Experimental results

Experiments find that CaCO3 (Pnma, aragonite, mean of 3 distances, for C-O) has a bond length of 1.282 Å.

Experiment gives Rb2Mo6Se6 (P63/m, Tl2Mo6Se6 type, shortest of the cation-chalcogen distances, for Rb-Se) a bond length of 3.525 Å.

Experiments find that SnS (SnS type, for Sn-S) has a bond length of 2.62 Å.

Experiment gives Dy14C4O2I24 (P-1, C2 dumbbell inside Dy octahedron, for C-C) a bond length of 1.4106 Å.